formula & method & bulk modulus [GPa] \\
\hline
FeTiO3 (R-3, ilmenite) & experiment & 170 \\